Experimental results

[measured] Pt (historical 1819 measurement): heat capacity = 26 J/(mol K)